Experimental results

- CdIn2Te4 (unpolarized, optical absorption, 293 K): smallest direct gap (lab-measured) 1.25 eV
- K0.83Fe1.53Se2 (rough extrapolation, infrared optical conductivity): smallest direct gap (lab-measured) 0.37 eV
- CdSiP2 (I-42d, chalcopyrite, thermoreflectance, 90 K): smallest direct gap (lab-measured) 2.71 eV
- TiO2 (I41/amd, anatase, 298 K): smallest direct gap (lab-measured) 3.8 eV
- BiTeBr (absorption edge, 295 K): smallest direct gap (lab-measured) 0.5 eV
- In2Te3 (298 K): smallest direct gap (lab-measured) 1.14 eV
- Pb0.95Mn0.05Te (Fm-3m, NaCl type, p-type and n-type, optical, 298 K): smallest direct gap (lab-measured) 0.38 eV
- Cu2S (film, γ, transmission and reflection, 300 K): smallest direct gap (lab-measured) 1.83 eV
- GaP (F-43m, zincblende, optical, 2 K): smallest direct gap (lab-measured) 2.87 eV
- GaP: smallest direct gap (lab-measured) 2.7 eV
- BaZrO3 (Pm-3m, cubic perovskite, Γ-Γ): smallest direct gap (lab-measured) 5.3 eV
- In6Se7 (monoclinic): smallest direct gap (lab-measured) 0.86 eV
- AlAs (at zone centre): smallest direct gap (lab-measured) 3.2 eV
- FeSi2 (β, optical measurements, 85 K): smallest direct gap (lab-measured) 0.89 eV
- AlSb (at zone centre, 0 K): smallest direct gap (lab-measured) 2.3 eV
- AlSb (F-43m, zincblende, critical point E0, electroreflectance, 295 K): smallest direct gap (lab-measured) 2.3 eV
- CdGa2S4 (I-4, direct, optical absorption): smallest direct gap (lab-measured) 3.44 eV
- BaO (Fm-3m, NaCl type, direct gap at X point, 2 K): smallest direct gap (lab-measured) 3.98 eV
- SiC (F-43m, 3C, optical absorption, 300 K): smallest direct gap (lab-measured) 6.0 eV
- FeSi2 (Cmce, beta, optical): smallest direct gap (lab-measured) 0.85 eV
- Si (at zone centre): smallest direct gap (lab-measured) 3.4 eV
- AlAs (at zone centre, 298 K): smallest direct gap (lab-measured) 3.0 eV
- AlSb (F-43m, zincblende, 300 K): smallest direct gap (lab-measured) 2.22 eV
- TiO2 (I41/amd, film, anatase, sol-gel film, attributed to direct transition, surface photovoltage): smallest direct gap (lab-measured) 3.6 eV
- Ag3AsS3 (R3c, proustite, E parallel c, along c, 300 K): smallest direct gap (lab-measured) 2.16 eV
- Si (Fd-3m, diamond, E0' critical point at zone centre, ellipsometry, 10 K): smallest direct gap (lab-measured) 3.38 eV
- CdIn2Se4 (P-42m, α, thermoreflectance): smallest direct gap (lab-measured) 1.65 eV
- AlP (F-43m, zincblende, at zone centre, extrapolated to 0 K, 0 K): smallest direct gap (lab-measured) 3.63 eV
- Si (Fd-3m, diamond): smallest direct gap (lab-measured) 3.48 eV
- AlAs (at Gamma point, 0 K): smallest direct gap (lab-measured) 3.13 eV
- Cu3N (film, deposited in pure N2 at 5.0 Pa, Tauc plot): smallest direct gap (lab-measured) 2.15 eV
- CaSe (Fm-3m, NaCl type, direct gap at X point, 2 K): smallest direct gap (lab-measured) 4.9 eV